Measured properties

By experiment, one obtains for Fe3Al2(SiO4)3 (almandite garnet, isothermal) a bulk modulus of 174 GPa.
Measurements on SiO2 (amorphous, fused silica, fibre, zero strain) yield a bulk modulus of 33.4 GPa.
Measurements on Mg0.88Fe0.12SiO3 (powder, perovskite, K' fitted as 3.9) yield a bulk modulus of 266 GPa.
Measurements on Ce0.8Lu0.2O1.9 (Fm-3m, powder, fluorite) yield a bulk modulus of 203 GPa.
By experiment, one obtains for CsI (Pm-3m, CsCl structure, 298 K) a bulk modulus of 12.9 GPa.
Measurements on ZnCl2 (low-pressure phase) yield a bulk modulus of 15.1 GPa.
Measurements on Be3Al2Si6O18 (beryl, adiabatic, 298 K) yield a bulk modulus of 176 GPa.
Measurements on Fe2SiO4 (Pnma, olivine, adiabatic, Hill average of single-crystal constants, 298 K) yield a bulk modulus of 137.9 GPa.
By experiment, one obtains for KCl (Fm-3m, rocksalt, 293 K) a bulk modulus of 17.4 GPa.
Measurements on P (Cmce, black phosphorus) yield a bulk modulus of 32.5 GPa.
Measurements on TiO2 (P42/mnm, rutile, isothermal, 298 K) yield a bulk modulus of 213.6 GPa.
By experiment, one obtains for GaN (hexagonal) a bulk modulus of 188 GPa.
Measurements on CaAl2Si2O8 (anorthite) yield a bulk modulus of 80 GPa.
By experiment, one obtains for Cr2O3 (R-3c, eskolaite, corundum type, 300 K) a bulk modulus of 231 GPa.
By experiment, one obtains for S a bulk modulus of 8.8 GPa.
By experiment, one obtains for TiC (isothermal, 298 K) a bulk modulus of 220 GPa.